Laboratory data

formula, source, melting point [°C]
MoSi2 (congruent), measured, 2020
VCl2, measured, 1347